Experimental results

Experiments find that CaF2 (ceramic) has a Young's modulus of 86 GPa.
Experiment gives Ni (polycrystal, hard nickel, 298 K) a Young's modulus of 219 GPa.